Values from experiment

Q: What breakdown field has been measured for SiC (P63mc, 4H, donor density 3e16 cm-3, along c, 298 K)?
A: 2.8 MV/cm.

Task: give the experimental result for AlN (ceramic, substrate ceramic).
Answer: breakdown field 0.15 MV/cm

Q: What breakdown field has been measured for InP (1e+17 carriers per cm³, n-type, donor density about 1e17 cm-3)?
A: 0.75 MV/cm.

Q: What breakdown field has been measured for SiO2 (amorphous, fused silica)?
A: 0.35 MV/cm.

Q: What breakdown field has been measured for Al2O3 (99.5% pure)?
A: 0.095 MV/cm.

Q: What breakdown field has been measured for C (diamond, 300 K)?
A: 7.3 MV/cm.

Q: What breakdown field has been measured for Al2O3 (α (sapphire), 298 K)?
A: 0.48 MV/cm.

Task: give the experimental result for SiC (F-43m, 3C).
Answer: breakdown field 1.8 MV/cm

Q: What breakdown field has been measured for Al2O3 (amorphous, film)?
A: 3 MV/cm.

Task: give the experimental result for SiO2 (amorphous, fused quartz, dielectric strength at 1 MHz, 293 K).
Answer: breakdown field 0.16 MV/cm

Q: What breakdown field has been measured for Al2O3 (ceramic, average RMS at 60 Hz, 99.5% pure)?
A: 0.095 MV/cm.

Task: give the experimental result for SiC (ceramic).
Answer: breakdown field 0.15 MV/cm